Q: What longitudinal speed of sound has been measured for CdS (hexagonal, class 6mm, piezoelectrically stiffened, along c)?
A: 4500 m/s.

Task: give the experimental result for Mg (polycrystal, hcp).
Answer: longitudinal speed of sound 5797 m/s